Measured properties

Pb4As2S6ICl (mutnovskite, orthorhombic) | measured | unit cell c = 9.359 Å
Cd2Fe2F6S (Fd-3m, pyrochlore) | measured | unit cell a = 10.895 Å
Sr(ClO2)2 (powder, pseudocubic cell) | measured | unit cell a = 5.97 Å
K3Na(FeO4)2 (P-3m1, powder, glaserite type) | measured | unit cell a = 5.827 Å, c = 7.542 Å